Laboratory data

formula & method & melting point [K] \\
\hline
PCl3BBr3 & experiment & 315.2 \\
HgIn2Te4 (I-4, melting or solidus temperature) & experiment & 980 \\
Cu2SnTe3 (melting or peritectic decomposition) & experiment & 683 \\
Li4P2O7 & experiment & 1158 \\
Cs7O & experiment & 277 \\
SrMoO4 (I41/a, scheelite) & experiment & 1738 \\
CaB2O4 & experiment & 1433 \\
TaC0.89 (Fm-3m, rock salt, approximate solidus maximum, composition approximate) & experiment & 4273 \\
CaI2 & experiment & 1052 \\
SnS (congruent) & experiment & 1154 \\
BF3 & experiment & 144.79 \\
ThO2 & experiment & 3561 \\
La2Zr2O7 & experiment & 2573 \\
Si3F8 & experiment & 271.9 \\
Sb2Te3 (R-3m, tetradymite) & experiment & 895 \\
ZnSe & experiment & 1790 \\